[measured] Y2Co7B3 (for Co): effective paramagnetic moment = 1.77 μB
[measured] CoGa1.5Al0.5O4 (Fd-3m, spinel, quenched from 1073 K, for Co): effective paramagnetic moment = 4.97 μB